Laboratory data

formula	activation energy of diffusion (measured) [kcal/mol]
Nb (for V)	97
Cu (for Fe, 993 to 1348 K)	52
Cu (for Si, 973 to 1073 K)	40
Zn (self-diffusion, for Zn, along c, 628 to 683 K)	20
Cu (Fm-3m, fcc, for Cu, 931 to 1335 K)	47
Fe (Fm-3m, γ, for Al)	56
Li (polycrystal, purity listed as 92.5%, for Na, 325 to 449 K)	13
Fe (polycrystal, α, for Fe, 911 to 1041 K)	61
Zr (β, for H, 1033 to 1283 K)	8.3
Ag (interdiffusion, 0-8.5 at.% Mn, for Mn, 849 to 1206 K)	43
Pr (P63/mmc, polycrystal, dhcp, for Zn, 876 to 1040 K)	25
Ag0.972Sn0.028 (polycrystal, for Ag, 973 to 1123 K)	39
Na2Si3O7 (amorphous, glass, self-diffusion, for Na, 523 to 723 K)	15
U (γ, chemical diffusion, for H, 1073 to 1243 K)	11
CuZn (β, ordered, 45.65-48.1 at.% Zn, curved Arrhenius plot, linear approximation, for Zn, 537 to 653 K)	36
Fe0.85S (P63/mmc, NiAs type, for Fe, along c, 623 to 970 K)	23